Laboratory data

formula	core-level binding energy (experimental) [eV]
ZrO2 (film, 1s, lower-energy of two fitted components, for O)	529.6